Laboratory data

HfB2 (P6/mmm, AlB2 type) by measurement -> unit cell a = 3.142 Å, c = 3.477 Å
CeP5O14 (type IV, triclinic) by measurement -> unit cell a = 9.227 Å, b = 8.89 Å, c = 7.219 Å
Ca10(VO4)6(OH)2 (P63/m, apatite) by measurement -> unit cell a = 9.818 Å
AgSbTe2 (actual composition may be Ag19Sb29Te52, 298 K) by measurement -> unit cell a = 6.078 Å